Reported measurements

composition	monoclinic angle β (experimental) [°]
CaV6O16(H2O)9 (hewettite)	97.24
Rb6(TeO5)(TeO4)	123.1